Measured properties

Q: What Néel temperature has been measured for MnO (Fm-3m, NaCl type)?
A: 117.9 K.

Task: give the experimental result for Zn0.2Ni0.8Cr2O4 (from susceptibility maximum).
Answer: Néel temperature 30 K

Q: What Néel temperature has been measured for TbMnO3 (perovskite, Mn ordering, incommensurate sinusoidal)?
A: 41 K.

Q: What Néel temperature has been measured for MnSb2O6 (P321, stable trigonal P321, approximate, at 0.1 T)?
A: 12 K.

Task: give the experimental result for CsNiF3 (3D ordering of quasi-1D ferromagnetic chains).
Answer: Néel temperature 2.6 K

Task: give the experimental result for YFeO3 (Pnma).
Answer: Néel temperature 644 K

Q: What Néel temperature has been measured for Y0.35Ca0.65MnO3 (Pnma, powder, orthorhombic perovskite, approximate)?
A: 125 K.

Q: What Néel temperature has been measured for ErBa2Cu3O7 (Er sublattice ordering, approximate)?
A: 0.6 K.

Task: give the experimental result for CsWCl6.
Answer: Néel temperature 105 K

Q: What Néel temperature has been measured for NiNb3S6?
A: 90 K.

Task: give the experimental result for NdSe.
Answer: Néel temperature 11 K

Task: give the experimental result for Fe0.849Mn0.151Cl2.
Answer: Néel temperature 17.9 K